Reported measurements

formula	density (lab-measured) [g/cm³]
ZnS (F-43m, sphalerite, X-ray density)	4.0914
Th7S12 (hexagonal)	7.885
Fe0.104Co0.200Ni0.692Mn0.004	8.79
Mn3O4 (hausmannite)	4.86
S (298 K)	2.086
FePO4(H2O)2 (Pbca, strengite, calculated from cell)	2.9
GaSb (953 K)	5.599
SnO2 (P42/mnm, cassiterite, calculated from X-ray cell)	6.99
Rb (rounded value, 298 K)	1.53
MgSiO3 (Pbca, enstatite)	3.28
Ca (fcc, 293 K)	1.55
CaZn2Si2O7(H2O) (junitoite)	3.5
FeAl2(PO4)2(OH)2(H2O)7 (P-1, vauxite, measured specific gravity)	2.39
HfO2 (tetragonal, theoretical full density)	10.01
PrCoO3 (perovskite, from unit-cell volume)	7.575
Al(OH)3 (gibbsite, monoclinic)	2.441
Pb2Sb2S5	5.62
USi2	8.98
BaNb2O6 (orthorhombic, 298 K)	5.44
MgCl2(H2O)6 (bischofite)	1.55
BaTiO3 (powder, cubic, X-ray density)	6.014
TlClO3 (298 K)	5.5
Er2SnSe4 (hexagonal, experimental)	6.54
CePO4 (monazite)	5.26